Reported measurements

formula	unit cell (experimental)
Ag2O	a = 4.72 Å
MoB (α)	a = 3.103 Å, c = 16.95 Å
VFe (P42/mnm, D8b (sigma))	a = 8.965 Å, c = 4.633 Å
K2Pd(NO3)4	a = 7.94 Å, b = 15.469 Å, c = 9.453 Å
BaCo2(AsO4)2 (R-3)	a = 5.007 Å, c = 23.491 Å
LiFe0.75Mn0.25PO4 (triphylite-lithiophilite, olivine type, natural mineral, Fe:Mn ratio approximate)	a = 6.01 Å, b = 10.36 Å, c = 4.68 Å
TiO (Fm-3m, rock-salt, stoichiometric, about 15% of Ti and O sites vacant)	a = 4.17 Å
LaAlO3 (E2_1 (perovskite type))	a = 3.79 Å
FeWO4 (wolframite)	b = 5.703 Å, c = 4.952 Å
PuC0.94 (Fm-3m, B1)	a = 4.973 Å
BaSn2S3 (powder, β, orthorhombic)	a = 11.583 Å, b = 7.038 Å, c = 7.589 Å
Pb24Ag0.2Sn8.8Sb7.8Fe3.74S55.6 (potosiite, H component of misfit layer structure)	b = 3.7 Å
LaP (rock salt)	a = 6.025 Å
Co2TiAl (Fm-3m, L2_1)	a = 5.85 Å
(SnSe)1.143VSe2 (film, misfit layer, Sn1-xBixSe sublattice)	a = 5.935 Å
GaN (hexagonal)	a = 3.188 Å, c = 5.185 Å
BaCa4Si16O36(OH)2(H2O)10 (macdonaldite)	a = 14.06 Å, b = 23.52 Å, c = 13.08 Å
Cs0.5Cd0.75PS3(H2O)1.02	a = 6.555 Å, b = 10.817 Å, c = 10.12 Å
Y2O3 (body-centred cubic)	a = 10.604 Å
BiTeI (CdI2 type (C6))	a = 4.31 Å, c = 6.83 Å
Fe2O3 (maghemite)	a = 8.33 Å
Ru2Si3 (orthorhombic Ru2Si3 type, 300 K)	a = 11.057 Å, b = 8.934 Å, c = 5.533 Å
Mg5Tb (F-43m, Cd45Sm11 type)	a = 22.32 Å
Rb2KSiF7 (P4/mbm, K3SiF7 type)	a = 7.883 Å, c = 5.724 Å